Values from experiment

composition & method & vacancy formation energy [eV] \\
\hline
Au (for Au) & experiment & 0.87 \\
Na & experiment & 0.36 \\
Ni (two-state trapping model analysis) & experiment & 1.54 \\
NiTi (polycrystal, thermal vacancy formation enthalpy, commercial shape memory sheet) & experiment & 0.77 \\
Cu (monovacancy, trapping model with divacancies and detrapping) & experiment & 1.16 \\
Al (fcc) & experiment & 0.73 \\
Au (Fm-3m, fcc, single vacancy, reanalysis of the same data) & experiment & 0.96 \\
Ag & experiment & 1.04 \\